{"formula": "ErCo12B6 (in very high field, 4.2 K)", "source": "measured", "saturation moment per atom [μB]": 0.22}
{"formula": "Co2FeSi (Heusler)", "source": "measured", "saturation moment per atom [μB]": 1.5}
{"formula": "CrO2 (P42/mnm, rutile, 77 K)", "source": "measured", "saturation moment per atom [μB]": 0.67}
{"formula": "Co2MnGa", "source": "measured", "saturation moment per atom [μB]": 1}
{"formula": "MnFe2O4 (Fd-3m, spinel)", "source": "measured", "saturation moment per atom [μB]": 0.64}
{"formula": "NdCo6Mn6 (I4/mmm, ThMn12 type, spontaneous magnetization, 4.2 K)", "source": "measured", "saturation moment per atom [μB]": 0.029}
{"formula": "Fe0.75Rh0.25", "source": "measured", "saturation moment per atom [μB]": 2.4}
{"formula": "Gd (hexagonal)", "source": "measured", "saturation moment per atom [μB]": 7.5}
{"formula": "GaCMn3 (cubic perovskite, ferromagnetic cubic phase)", "source": "measured", "saturation moment per atom [μB]": 0.85}
{"formula": "Rb(Zn0.78Li0.15Mn0.07)4As3 (along c, 5 K)", "source": "measured", "saturation moment per atom [μB]": 0.038}
{"formula": "Y3AlFe4O12 (garnet)", "source": "measured", "saturation moment per atom [μB]": 0.081}
{"formula": "Co2MnGe (Fm-3m, L2_1 Heusler)", "source": "measured", "saturation moment per atom [μB]": 1.3}
{"formula": "Ni2Mn1.4In0.48Si0.12 (at 5 T, martensitic state, 5 K)", "source": "measured", "saturation moment per atom [μB]": 0.5}
{"formula": "Fe0.63Ge0.37 (amorphous, film, approximate, stated for Fe fraction 0.60-0.66)", "source": "measured", "saturation moment per atom [μB]": 1.3}
{"formula": "ErPt2", "source": "measured", "saturation moment per atom [μB]": 2.5}
{"formula": "PrFe10SiC0.5 (I41/amd, powder, BaCd11 type, 300 K)", "source": "measured", "saturation moment per atom [μB]": 0.74}